Reported measurements

## K2Zn5Fe4(SO4)12(H2O)18 (Fd-3c, zincovoltaite)
Measured results
density: 2.756 g/cm³

## Ir(NH3)6(NO3)3 (tetragonal, 288 K)
Measured results
density: 2.395 g/cm³

## SiO2 (tridymite)
Measured results
density: 2.28 g/cm³

## Tl (hexagonal, 300 K)
Measured results
density: 11.8 g/cm³

## V2O5 (specific gravity)
Measured results
density: 3.36 g/cm³

## Pb (99.9% chemical lead, solid at melting point, 598.8 K)
Measured results
density: 11.005 g/cm³

## Cu5Se4 (athabascaite)
Measured results
density: 6.63 g/cm³

## MgFe(SO4)2(OH)(H2O)7 (P21/c, botryogen)
Measured results
density: 2.14 g/cm³